YbNiSn is metallic, so its gap is 0 eV.

Pb₃Yb has a gap of 0 eV. It is a metal.